Experimental results

## MgB12
Measured results
melting point: 2200 °C

## LaFeO3 (approximate)
Measured results
melting point: 1920 °C

## KPO3
Measured results
melting point: 810 °C

## Ni3P (incongruent)
Measured results
melting point: 970 °C

## RbMnCl3 (congruent)
Measured results
melting point: 552 °C

## Zn(NO3)2(H2O)
Measured results
melting point: 70.7 °C

## Ar (Fm-3m, fcc)
Measured results
melting point: -189.3 °C

## Hg2Cl2 (vapour pressure above 1 atm)
Measured results
melting point: 543 °C

## Y5Si3
Measured results
melting point: 1855 °C

## CeAl2
Measured results
melting point: 1465 °C

## Sn (β (white tin), body-centred tetragonal)
Measured results
melting point: 232 °C

## Ni0.473Al0.527 (Pm-3m, B2)
Measured results
melting point: 1620 °C

## TbI3
Measured results
melting point: 957 °C

## P2O5 (M (volatile form), metastable form, under own vapour pressure (about 4.7 atm))
Measured results
melting point: 420 °C

## LiB3O5 (Pna21, incongruent)
Measured results
melting point: 834 °C

## NH4H2PO4 (approximate)
Measured results
melting point: 190 °C